## CdO (3d5/2, for Cd)
Experimental results
core-level binding energy: 404 eV

## Pt (4p3/2, for Pt)
Experimental results
core-level binding energy: 519 eV

## InI3 (3d5/2, for In)
Experimental results
core-level binding energy: 446.3 eV

## Na2N2O3 (1s, N bonded to one O (ON*NO2), for N)
Experimental results
core-level binding energy: 400.9 eV

## KCl (2s, for Cl)
Experimental results
core-level binding energy: 269 eV

## Ni30Au70 (2p1/2, for Ni)
Experimental results
core-level binding energy: 869.5 eV

## Re (4s1/2, for Re)
Experimental results
core-level binding energy: 625 eV

## Sr (3d5/2, for Sr)
Experimental results
core-level binding energy: 134 eV

## SrO (film, 1s, for O)
Experimental results
core-level binding energy: 528.2 eV

## Na (2s, for Na)
Experimental results
core-level binding energy: 63.4 eV

## MoS2 (film, 3d3/2, on epitaxial graphene/SiC, for Mo)
Experimental results
core-level binding energy: 232.5 eV

## K2CO3 (C 1s of carbonate, C 1s reference 285 eV, for C)
Experimental results
core-level binding energy: 289.3 eV